Laboratory data

composition	unit cell (measured)
CaNiBN (tetragonal)	a = 3.532 Å
NbN (298 K)	a = 4.39 Å
CaO2 (I4/mmm, C11)	a = 3.55 Å, c = 5.92 Å
PuF4 (monoclinic)	a = 12.59 Å, c = 8.29 Å
GeAs2 (orthorhombic GeAs2 type)	b = 10.12 Å
Y4Ca2Na4(PO4)6F2 (P63/m, apatite)	a = 9.313 Å
TaFeTe4 (α, before annealing)	b = 3.665 Å
Sr10(SiO4)2(PO4)2(SO4)2F2 (hexagonal, along c)	c = 7.33 Å
Bi2Sr2Ca6Cu7O18 (film, Bi-2267)	c = 62.66 Å
Cu3PSe4 (enargite, 300 K)	a = 7.697 Å, b = 6.661 Å, c = 6.381 Å
LuN (Fm-3m, NaCl type)	a = 4.753 Å
La0.7Sr0.3MnO3 (film, pseudocubic perovskite, pseudocubic cell, PLD film on Si(100))	a = 3.86 Å